Reported measurements

FeSi2 (film, β, epitaxial on Si(100), 10 K) | measured | exciton binding energy 16 meV
GaSb (Mott-Wannier exciton) | measured | exciton binding energy 2 meV
ZnSe (Mott-Wannier exciton) | measured | exciton binding energy 20 meV
ZnP2 | measured | exciton binding energy 46 meV
ZnO (A exciton, from n=1 to n=2 separation, 10 K) | measured | exciton binding energy 60 meV
InP (F-43m, zincblende) | measured | exciton binding energy 5.1 meV
GaN (P63mc, wurtzite, A exciton) | measured | exciton binding energy 26 meV
CdTe (free exciton, undoped bulk) | measured | exciton binding energy 10 meV